Experiments find that KF(H2O2)2 has a unit cell of a = 11.259 Å, b = 6.073 Å, c = 12.165 Å. Experiment gives Pr2SiS5 (monoclinic) a unit cell of a = 7.775 Å, b = 7.514 Å, c = 12.489 Å. Experiments find that GdRh3B2 (P6/mmm, CeCo3B2 type) has a unit cell of a = 5.404 Å, c = 3.115 Å. Experiments find that CoAs2 (Co-safflorite, deformed marcasite type, 299 K) has a unit cell of a = 5.049 Å, b = 5.872 Å, c = 3.127 Å. Experiments find that TiPd2 (I4/mmm, MoSi2 type) has a unit cell of a = 3.24 Å, c = 8.48 Å. Experiment gives Th7S12 (P63/m, Th7S12 type) a unit cell of a = 11.063 Å, c = 3.991 Å. Experiment gives Mn1.08Bi (β (high-temperature phase), 630 K) a unit cell of a = 5.959 Å, b = 4.334 Å, c = 7.505 Å. Experiments find that Os (hcp) has a unit cell of a = 2.735 Å, c = 4.318 Å.